ZnIn2Se4 (I-4, defect chalcopyrite, 298 K) | lab-measured | unit cell a = 5.71 Å, c = 11.42 Å
TiB (B_f, CrB type) | lab-measured | unit cell a = 3.23 Å, b = 8.56 Å, c = 3.05 Å
Na2ThF6 (Fm-3m, α, cubic fluorite type, unannealed, metal atoms statistically distributed) | lab-measured | unit cell a = 5.69 Å
Y3Fe27.4V1.6H2.2 (powder) | lab-measured | unit cell a = 10.6 Å, b = 8.51 Å, c = 9.68 Å
Hg9Ga2Se12 (F-43m, sphalerite, solid solution, 25 mol% Ga2Se3 in 3HgSe-Ga2Se3) | lab-measured | unit cell a = 5.91 Å
Ag2CdSnS4 (orthorhombic) | lab-measured | unit cell c = 6.68 Å
InAs (cubic) | lab-measured | unit cell a = 6.06 Å
BiCrO3 (triclinic perovskite) | lab-measured | unit cell a = 3.9 Å, b = 3.87 Å, c = 3.9 Å
Cu6Sn5 (P63/mmc, η, B8_1) | lab-measured | unit cell a = 4.19 Å
Ce (P63/mmc, dhcp (β), 297 K) | lab-measured | unit cell a = 3.68 Å, c = 11.86 Å
Li2MgZrO4 (I41/amd, α-LiFeO2 type) | lab-measured | unit cell a = 4.21 Å, c = 9.14 Å
LaNi5 (P6/mmm, CaCu5 type) | lab-measured | unit cell a = 5.01 Å, c = 3.98 Å
Fe2C (η, 298 K) | lab-measured | unit cell a = 4.7 Å, b = 4.32 Å, c = 2.83 Å
PbIn2Se4 (monoclinic) | lab-measured | unit cell a = 13.33 Å, b = 4.05 Å, c = 14.48 Å
FePO4 (orthorhombic Cmcm, high-pressure phase recovered to ambient after shock loading) | lab-measured | unit cell a = 5.23 Å, b = 7.77 Å, c = 6.32 Å
Cs7.8Si136 (Fd-3m, powder, clathrate-II) | lab-measured | unit cell a = 14.67 Å
Mn3O4 (tetragonal spinel, pseudocubic spinel cell, 1073 K) | lab-measured | unit cell a = 8.15 Å, c = 9.54 Å
Ti3AlC2 (MAX phase) | lab-measured | unit cell c = 18.62 Å
ThAs (Fm-3m, NaCl type) | lab-measured | unit cell a = 5.98 Å
Gd3Ga5O12 (Ia-3d, garnet, 1173 K) | lab-measured | unit cell a = 12.47 Å
Co2MnAl (B2/L21, 298 K) | lab-measured | unit cell a = 5.76 Å
Co(NH3)6I3 (J2_1 or related) | lab-measured | unit cell a = 10.91 Å
Ni10P3Sn5 (powder, T3, triclinic Ni10P3Sn5 type) | lab-measured | unit cell b = 8.42 Å
CrO2 (P42/mnm, rutile) | lab-measured | unit cell a = 4.42 Å, c = 2.92 Å